Measurements on Fe3O4 (spinel, ferrimagnetic ordering temperature) yield a Curie temperature of 858 K.
By experiment, one obtains for Gd2Fe17 (R-3m, Th2Zn17 type) a Curie temperature of 477 K.
By experiment, one obtains for Gd0.23Fe0.77 (amorphous, film) a Curie temperature of 500 K.
Measurements on MnAs (P63/mmc, NiAs type, first-order transition to paramagnetic state) yield a Curie temperature of 315 K.
By experiment, one obtains for NiFe2O4 (Fd-3m, inverse spinel) a Curie temperature of 889 K.
By experiment, one obtains for HoMn0.2Fe0.8O2.8F0.2 a Curie temperature of 615 K.
By experiment, one obtains for GdNi5 (P6/mmm, polycrystal, CaCu5 type) a Curie temperature of 31 K.
Measurements on Mn53Sb47 yield a Curie temperature of 450 K.